composition, source, activation energy of ionic conduction [eV]
Bi1.67Y0.33O3 (for O), experimental, 0.8
"La9.33Si5.9Ti0.1O26 (ceramic, apatite, total conductivity (grain plus grain boundary), low-density sintered, for O, 873 to 973 K)", experimental, 1.062
"NaCl (from fit of sigma times T, for Cl, 793 to 1013 K)", experimental, 2.07
"Li3PS4 (crystalline, synthesised in ethyl acetate, for Li)", experimental, 0.322
"LiBr (high-temperature range, from ln(sigma) vs 1/T, 623 to 773 K)", experimental, 1.215
"Ag2S (high-temperature phase, above 170 C, for Ag)", experimental, 0.05
AgCl (523 to 723 K), experimental, 1.0298
"Ce0.83Sm0.17O1.915 (Fm-3m, ceramic, fluorite, for O)", experimental, 0.92